Fe0.65Ni0.35 (weakly ferromagnetic Invar) | experimental | magnetic order ferromagnetic
CoNb2O6 (Pbcn) | experimental | magnetic order antiferromagnetic
La0.6Sr0.4MnO3 (perovskite) | experimental | magnetic order ferromagnetic
Be5Fe (Fd-3m, C15 (MgCu2 type), seen at liquid-air temperature only) | experimental | magnetic order ferromagnetic
Fe (alpha (bcc)) | experimental | magnetic order ferromagnetic
ErAl (noncollinear, metamagnetic in applied field) | experimental | magnetic order antiferromagnetic
La2Fe14B | experimental | magnetic order ferromagnetic
YbMnO3 (orthorhombic) | experimental | magnetic order antiferromagnetic
Pr (P63/mmc, dhcp) | experimental | magnetic order antiferromagnetic
BiCrO3 (C2/c, monoclinic, with weak ferromagnetism) | experimental | magnetic order antiferromagnetic
UPt3 (weak, ordered moment below 0.1 muB) | experimental | magnetic order antiferromagnetic
Nd2CuO4 (tetragonal) | experimental | magnetic order antiferromagnetic